- Gd2Fe14B (4g site, for B, 4.2 K): hyperfine field (measured) 2.4 T